composition, source, melting point [K]
LaSi2 (tetragonal), measured, 1790
Fe (bcc (δ)), measured, 1810
"Hg0.8Cd0.2Te (F-43m, zinc-blende, solidus)", measured, 940
Ni2P (hexagonal), measured, 1370
TiBr4 (II (birefringent)), measured, 313
"Pu (ε, bcc)", measured, 910
"Sr (Im-3m, bcc)", measured, 1040
Mo (bcc), measured, 2890
K2SiO3 (orthorhombic), measured, 1250
Cu2Se, measured, 1390
InBr3, measured, 693
SeOBr2, measured, 315